Cs₃Cu₂I₅
Forbidden gap: 3.8 eV

CsH₃(SeO₃)₂
Forbidden gap: 4.77 eV

Cs₂AgTlBr₆
Forbidden gap: 0.95 eV

CsPbBr₂Cl
Forbidden gap: 2.57 eV